Laboratory data

formula	cohesive energy (lab-measured) [kJ/mol]
Rh (standard sublimation enthalpy to atoms)	557
Hf (hcp, standard enthalpy of atomisation, 298 K)	619
Mn (enthalpy of atomisation)	281
Dy (enthalpy of atomization)	293
CaO (enthalpy of atomisation at 298.15 K, 298 K)	1060
Ag (atomisation enthalpy at 298 K, 298 K)	285
Cs (standard enthalpy of atomization)	77
Sc (sublimation enthalpy to monatomic gas at 298 K, 298 K)	379
Sn (sublimation enthalpy)	301
Zr	603
S (atomization enthalpy at 298 K, 298 K)	277
U (atomisation enthalpy)	536